formula, source, unit cell
Lu3Al5O12 (lightly Pr-doped), measured, a = 11.914 Å